Values from experiment

- Ag (fcc, depends on mechanical history, 293 K): density (experimental) 10 g/cm³
- Ca2Be3O5 (Fm-3m): density (experimental) 2.7 g/cm³
- Ti2AlC0.5N0.5 (211 MAX phase): density (experimental) 4.2 g/cm³
- NH4I3 (orthorhombic): density (experimental) 3.7 g/cm³
- ZrSiO4 (ceramic, zircon, listed as bulk density): density (experimental) 4.6 g/cm³
- U (high purity, free of porosity, 298 K): density (experimental) 19 g/cm³
- La2O3 (approximate): density (experimental) 6.5 g/cm³
- KAlSi3O8 (amazonite): density (experimental) 2.6 g/cm³